Laboratory data

[measured] NbC (Fm-3m, rock salt): linear thermal expansion coefficient = 6.84 10⁻⁶/K